{"formula": "NdCo3NiB (P6/mmm, CeCo4B type, 298 K)", "source": "measured", "unit cell": "a = 5.093 Å, c = 6.914 Å"}
{"formula": "InTlSnS4 (hexagonal)", "source": "measured", "unit cell": "a = 3.676 Å, c = 15.172 Å"}
{"formula": "Nb0.9W0.1Se2 (P63/mmc, 2Ha-NbS2 type)", "source": "measured", "unit cell": "a = 3.426 Å, c = 12.582 Å"}
{"formula": "PrCd (Pm-3m, B2)", "source": "measured", "unit cell": "a = 3.827 Å"}
{"formula": "SnTm3C (Pm-3m, cubic antiperovskite)", "source": "measured", "unit cell": "a = 4.772 Å"}
{"formula": "Fe0.5Al0.5 (powder, bcc, mechanically alloyed, nanocrystalline, approximate value for all compositions, 298 K)", "source": "measured", "unit cell": "a = 2.91 Å"}
{"formula": "Cs2MnSn3Se8 (orthorhombic)", "source": "measured", "unit cell": "a = 7.88 Å, b = 12.704 Å, c = 18.456 Å"}
{"formula": "Y3Ga5O12 (garnet)", "source": "measured", "unit cell": "a = 12.27 Å"}
{"formula": "Zn0.9881Mn0.0119S (F-43m, zincblende, annealed at 850 C)", "source": "measured", "unit cell": "a = 5.412 Å"}
{"formula": "TiCr2 (P63/mmc, C14)", "source": "measured", "unit cell": "a = 4.9 Å"}
{"formula": "Sr(Co0.5Nb0.5)O3 (perovskite)", "source": "measured", "unit cell": "a = 3.93 Å"}
{"formula": "Yb5(BO3)2F9", "source": "measured", "unit cell": "a = 20.282 Å, b = 6.025 Å, c = 8.204 Å"}
{"formula": "Na2SO4(H2O)10 (mirabilite, monoclinic)", "source": "measured", "unit cell": "a = 11.51 Å, b = 10.38 Å, c = 12.83 Å"}
{"formula": "Ca3Be2Si3O10(OH)2 (P42/n, aminoffite)", "source": "measured", "unit cell": "a = 9.865 Å, c = 9.93 Å"}
{"formula": "LiTa3O8 (H (high-temperature))", "source": "measured", "unit cell": "a = 16.702 Å, b = 3.84 Å, c = 8.929 Å"}
{"formula": "Ba8Zn6Fe60O104 (R-3m)", "source": "measured", "unit cell": "c = 200.4 Å"}
{"formula": "Ag2Pd3Se4 (chrisstanleyite, monoclinic)", "source": "measured", "unit cell": "a = 5.676 Å, b = 10.342 Å, c = 6.341 Å"}
{"formula": "RuSe2 (Pa-3, C2 (pyrite type))", "source": "measured", "unit cell": "a = 5.92 Å"}
{"formula": "MnSO4(H2O) (kieserite type)", "source": "measured", "unit cell": "b = 7.663 Å"}
{"formula": "BiF3 (cubic)", "source": "measured", "unit cell": "a = 5.86 Å"}
{"formula": "MnNi (face-centred tetragonal)", "source": "measured", "unit cell": "c = 3.547 Å"}
{"formula": "Ge (Fd-3m, diamond)", "source": "measured", "unit cell": "a = 5.7 Å"}
{"formula": "GeSn2Se2Te2 (cubic)", "source": "measured", "unit cell": "a = 6.063 Å"}
{"formula": "FeNiN (P4/mmm)", "source": "measured", "unit cell": "a = 2.83 Å, c = 3.713 Å"}
{"formula": "PrPt2", "source": "measured", "unit cell": "a = 7.709 Å"}
{"formula": "TiO2 (α-PbO2 type, high-pressure phase)", "source": "measured", "unit cell": "a = 4.563 Å, b = 5.469 Å, c = 4.911 Å"}
{"formula": "SrBPO5 (trigonal)", "source": "measured", "unit cell": "c = 6.87 Å"}
{"formula": "Mg2SiO4 (modified spinel)", "source": "measured", "unit cell": "a = 5.694 Å, b = 11.467 Å, c = 8.248 Å"}
{"formula": "Fe (film, fcc, metastable, epitaxial on Cu (001), tetragonally strained, about 12 layers)", "source": "measured", "unit cell": "a = 3.61 Å, c = 3.54 Å"}
{"formula": "H2 (P63/mmc, α, hexagonal (hP4))", "source": "measured", "unit cell": "a = 3.771 Å, c = 6.152 Å"}
{"formula": "Na2CuCrF7 (orthorhombic weberite type, Pmnb, 298 K)", "source": "measured", "unit cell": "a = 7.1 Å, b = 10.338 Å, c = 7.518 Å"}
{"formula": "Ca3Al2N4 (monoclinic, second polymorph)", "source": "measured", "unit cell": "a = 10.606 Å, b = 8.26 Å, c = 5.517 Å"}